Values from experiment

CrB (293 K) by measurement -> resistivity 67 μΩ cm
Na (366.6 K) by measurement -> resistivity 6.29 μΩ cm